The valence and conduction bands of iron disilicide are separated by 0.85 eV.

Dicobalt silicide has a bandgap of 0 eV. It is a metal.

The valence and conduction bands of BaSi2O2N2 are separated by around 6.6 eV.

CeIr2Si2 is a metallic conductor, and has no bandgap.